Values from experiment

compound & method & size of the conduction band offset [eV] \\
\hline
MoSe2 (between bilayer and monolayer of the same compound, lateral homojunction, with MoSe2) & experiment & 0.08 \\
CdTe (amorphous Si on cleaved CdTe, with Si, Si's edge is higher) & experiment & 0.42 \\
Si (approximate, intrinsic barrier height, with SiO2, SiO2's edge is higher) & experiment & 3.1 \\
HfO2 (plasma oxidation of Hf, with GaN, HfO2's edge is higher) & experiment & 2.5 \\
Al2O3 (film, MBE film, with Al0.3Ga0.7N, Al2O3's edge is higher) & experiment & 2.1 \\
In0.49Ga0.51P (with GaAs, In0.49Ga0.51P's edge is higher) & experiment & 0.22 \\
CdTe (amorphous Ge on cleaved CdTe, with Ge) & experiment & 0.08 \\